{"formula": "K0.465Na0.465Li0.07NbO3 (ceramic, 298 K)", "source": "lab-measured", "static permittivity": 950}
{"formula": "MnWO4 (at 5 to 500 kHz, along a, 298 K)", "source": "lab-measured", "static permittivity": 19}